Laboratory data

[measured] Ca2Al2SiO7 (gehlenite): melting point = 1590 °C
[measured] HgAlI5: melting point = 157 °C
[measured] InI3: melting point = 210 °C
[measured] KSCN: melting point = 172 °C
[measured] In4CdI6: melting point = 320 °C
[measured] CaAl4O7 (grossite): melting point = 1789 °C
[measured] MnSO4(H2O)5: melting point = 54 °C
[measured] Hg (solid, at 1 atm): melting point = -39 °C